Measured properties

| composition | density [g/cm³], lab-measured |
|---|---|
| Pb4Fe3O8Cl (hematophanite) | 7.7 |
| NiMn0.02Fe1.9O4 (polycrystal) | 5.38 |
| SiO2 (α-quartz, 223 K) | 2.655 |
| Mg3.41Al1.18Si3.41O12 (majorite-pyrope garnet, 298 K) | 3.555 |
| Cr5Si3 (P63/mcm, hexagonal, stabilized by C, N or O) | 5.71 |
| Pu (β, monoclinic, phase stable at 122-207 C) | 17.7 |
| Mn4B (orthorhombic, theoretical density from lattice) | 6.87 |
| K2Cr2O7 (P-1, lopezite, synthetic, calculated from cell) | 2.66 |
| Gd3Fe28.0Cr1.0 (C2/m, powder) | 7.985 |
| Al (99.99% pure, annealed) | 2.7 |
| SmTe (Fm-3m, powder, NaCl type, 300 K) | 6.4391 |
| Er | 9.026 |
| FePO4(H2O)2 (strengite) | 2.87 |
| Zn(MnO4)2(H2O)6 (orthorhombic) | 2.45 |
| TlF3 (orthorhombic) | 8.65 |
| Ca(VO)2(PO4)2(H2O)5 (sincosite, approximate value) | 2.84 |